Dy2Zr2O7 (1073 K) by measurement -> thermal conductivity 1.3 W/(m K)